NdBa0.5Sr0.5Co1.9Cu0.1O5 (P4/mmm, powder, tetragonal double perovskite, oxygen content 5+delta) was studied experimentally, and its unit cell equals a = 3.84 Å, c = 7.69 Å.
As measured, CaMn(SiO3)2 (bustamite, triclinic, A-centred cell, Z = 6) is found to have a unit cell of a = 7.74 Å, b = 7.16 Å, c = 13.82 Å.
As measured, ThMg2 (Fd-3m, β, MgCu2 type) is found to have a unit cell of a = 8.57 Å.
Cs2AgAlF6 (R-3m, 12L elpasolite, Cs2NaCrF6 type) was studied experimentally, and its unit cell equals a = 6.27 Å, c = 30.75 Å.
(NH4)2In2Ge2Se8 was studied experimentally, and its unit cell equals a = 7.64 Å, b = 12.47 Å, c = 18.22 Å.
As measured, Ag2S (argentite (II), cubic, 462 K) is found to have a unit cell of a = 4.87 Å.
As measured, Na2Si2O5 (orthorhombic high-temperature form) is found to have a unit cell of a = 6.43 Å, b = 15.45 Å, c = 4.91 Å.
As measured, K2ZrF6 (orthorhombic) is found to have a unit cell of a = 6.94 Å, b = 11.4 Å, c = 6.58 Å.
HgSe was studied experimentally, and its unit cell equals a = 6.08 Å.
As measured, Ca2Al(OH)6ClO4 is found to have a unit cell of a = 5.75 Å, c = 9.5 Å.
KIrO3 (Pn-3, KSbO3 type) was studied experimentally, and its unit cell equals a = 9.49 Å.
PbGeS3 (monoclinic) was studied experimentally, and its unit cell equals c = 6.83 Å.
As measured, V2O5 (orthorhombic) is found to have a unit cell of a = 11.48 Å, b = 4.36 Å, c = 3.55 Å.
LiNbO3 (R3c, congruent composition, 298 K) was studied experimentally, and its unit cell equals a = 5.15 Å, c = 13.86 Å.
As measured, Li3Bi (BiF3 type (D03)) is found to have a unit cell of a = 6.72 Å.
FeSO4F (triclinic) was studied experimentally, and its unit cell equals a = 5.07 Å, b = 5.08 Å, c = 7.34 Å.
Na2S4 (I-42d, tetragonal) was studied experimentally, and its unit cell equals a = 9.6 Å, c = 11.79 Å.
As measured, Tb2O2SO4 (powder, orthorhombic) is found to have a unit cell of b = 4.04 Å.
As measured, NaF (Fm-3m, villiaumite, rock salt, 298 K) is found to have a unit cell of a = 4.63 Å.
As measured, SrAl12O19 (P63/mmc, magnetoplumbite, along a) is found to have a unit cell of a = 5.57 Å.
Cu5FeS4 (powder, cubic bornite, rapidly cooled, twinned tetragonal superstructure) was studied experimentally, and its unit cell equals a = 21.88 Å.
As measured, ZrMo2H3.98 (I41/a, tetragonal, air-exposed hydride, H content estimated) is found to have a unit cell of a = 5.6 Å, c = 8.08 Å.
NH4ClO4 (orthorhombic) was studied experimentally, and its unit cell equals a = 9.2 Å, b = 5.82 Å, c = 7.45 Å.
As measured, NH4Br (Fm-3m, β, NaCl type) is found to have a unit cell of a = 6.91 Å.